CaCuGe2O6 (distorted pyroxene) was studied experimentally, and its monoclinic angle β equals 105.73 °.